Energy gap
- ZnIn2Se4: 1.82 eV
- LaMgZn2: 0 eV